formula	Young's modulus (experimental) [GPa]
Ni (polycrystal, commercial nickel spring wire and strip)	207
Al2O3 (polycrystal, FP alumina fibre)	383
WC (293 K)	706.7
Re (hcp)	470
Be (polycrystal, typical of commercial hot-pressed and sheet grades, 298 K)	293
C (amorphous, film, diamond-like carbon, sputtered at room temperature, 200 W, on Al)	70.2
Y (isotropic mean value)	60.9
Zn (polycrystal, rolled sheet)	82.737
Ni2MnGa (commercial magnetic shape memory alloy, nominal composition, along [111])	200
BaTiO3 (ceramic, 95% dense, 95% pure, pressed and sintered, 294 K)	110
WC (293 K)	713
C (diamond, indenter tip value used in nanoindentation analysis)	1141
SiC (ceramic, pressureless sintered, 0% open porosity)	405
Ag (hard drawn)	77.497
W (1073 K)	366.2
Fe (whisker, initial modulus, along [111])	294
Co0.95Pd0.05Te0.05Sb3 (polycrystal)	137.8
Mo (300 K)	319.1
Pu (298 K)	89
SiC (ceramic, commercial grade SiC-N)	460
Co (hcp)	210
Pt ((100) face, in-plane modulus, from elastic compliances, along [100])	136
Fe	221
FeS2 (pyrite)	299.9
V (bcc, approximate value, 298 K)	137.9
Mn (polycrystal, 298 K)	197.7
Mg (P63/mmc, HCP, 298 K)	45
CoCrFeNi	226
AlN (film, effective modulus E*, sputtered coating on Ti alloy)	183.1
S (orthorhombic)	19.4
C (diamond, indenter material)	1141
Al2O3 (fully dense, approximate value, 293 K)	415